Experimental results

When Ni0.8Mn0.2 (at elevated temperature, not extrapolated to 0 K, 96 K) is measured, the saturation moment per atom is 0.43 μB.
Researchers measured Ni0.75Pt0.25 (extrapolated to 0 K) and found that its saturation moment per atom is 0.44 μB.
When TbNi4B is measured, the saturation moment per atom is 0.983 μB.
Researchers measured Fe0.95Rh0.05 (α, 4.2 K) and found that its saturation moment per atom is 2.27 μB.
When Co2Cr0.6Fe0.4Al (film, Heusler, epitaxial film, deposition not fully optimized, low temperature) is measured, the saturation moment per atom is 0.85 μB.
Researchers measured TbCo4B and found that its saturation moment per atom is 0.817 μB.
When GdNi2 (cubic, low temperature) is measured, the saturation moment per atom is 2.37 μB.
Researchers measured CuCr2O4 (spinel) and found that its saturation moment per atom is 0.071 μB.
When SmNi4B (approximate, very low saturation, high coercivity) is measured, the saturation moment per atom is 0.025 μB.
When MnCoGe (P63/mmc, Ni2In type, approximate) is measured, the saturation moment per atom is 0.92 μB.
When Co2FeAl (Heusler) is measured, the saturation moment per atom is 1.24 μB.
When Ba2Co2Fe12O22 (Y-type hexagonal ferrite, 0 K) is measured, the saturation moment per atom is 0.258 μB.
Researchers measured La(Ni0.925Al0.075)13 and found that its saturation moment per atom is 0.12 μB.
Researchers measured Tb (extrapolated to infinite field and 0 K, along b, 0 K) and found that its saturation moment per atom is 9.34 μB.
Researchers measured Co (hcp, 0 K) and found that its saturation moment per atom is 1.715 μB.
Researchers measured Fe2O3 (γ (maghemite), 0 K) and found that its saturation moment per atom is 0.478 μB.
Researchers measured Tb and found that its saturation moment per atom is 9.34 μB.
Researchers measured Y4Co3 (crystalline compound, 4.2 K) and found that its saturation moment per atom is 0.013 μB.
Researchers measured Mg1.1Fe1.8V0.1O4 (Fd-3m, spinel, slowly cooled) and found that its saturation moment per atom is 0.184 μB.
When Li0.5Fe2.25Ga0.25O4 (quenched from 900 °C, 78 K) is measured, the saturation moment per atom is 0.429 μB.
When Fe0.0265Pd0.9735 (approximate, total moment per Fe atom) is measured, the saturation moment per atom is 0.202 μB.
Researchers measured Sc3In and found that its saturation moment per atom is 0.0338 μB.
When Fe3NiN (fcc) is measured, the saturation moment per atom is 1.43 μB.
Researchers measured NiFe0.5Cr1.5O4 (per formula unit, saturation at 0 K) and found that its saturation moment per atom is 0.057 μB.